Laboratory data

- Rb (enthalpy of atomisation at 298.15 K, 298 K): cohesive energy (measured) 79.5 kJ/mol
- Tb (0 K): cohesive energy (measured) 390.6 kJ/mol
- Ba (enthalpy of atomisation): cohesive energy (measured) 182 kJ/mol
- K (bcc, heat of sublimation): cohesive energy (measured) 89.4 kJ/mol
- Na (enthalpy of atomisation): cohesive energy (measured) 108 kJ/mol
- Ge (enthalpy of atomisation at 298 K, 298 K): cohesive energy (measured) 376.6 kJ/mol
- W (sublimation enthalpy to atoms): cohesive energy (measured) 851 kJ/mol
- SiO2 (amorphous, enthalpy of atomisation from thermochemical data, 298 K): cohesive energy (measured) 1851.5 kJ/mol